Laboratory data

compound & method & Grüneisen parameter \\
\hline
NaCl (Fm-3m, rock-salt, thermodynamic, from thermal expansion, compressibility and specific heat) & experiment & 1.64 \\
Fe (derived from expansion, compressibility and heat capacity) & experiment & 1.6 \\
Ne (Fm-3m, fcc) & experiment & 2.76 \\
Co (298 K) & experiment & 1.9 \\